V3Ga (Pm-3n, A15) | experimental | superconducting temperature 14.2 K
Ca0.9Pr0.1Fe2As2 (I4/mmm, ThCr2Si2 type, resistive onset, ambient pressure; possibly filamentary, not bulk) | experimental | superconducting temperature 45 K
MgZn (AuCd type) | experimental | superconducting temperature 0.9 K
YBa2Cu4O8 | experimental | superconducting temperature 72 K